Measured properties

| composition | magnetic order, experimental |
|---|---|
| PuP | ferromagnetic |
| EuSe (Fm-3m, NaCl type, metamagnetic) | antiferromagnetic |
| CoVO3 (ilmenite type, triclinic) | antiferromagnetic |
| SmMo6S8 (R-3, Chevrel phase, rhombohedral) | antiferromagnetic |
| CoCO3 (with weak spontaneous magnetization) | antiferromagnetic |
| ZnCr2Se4 | antiferromagnetic |
| CeCoGe3 (I4mm, BaNiSn3 type) | antiferromagnetic |
| La0.94Ca0.06MnO3 (canted) | antiferromagnetic |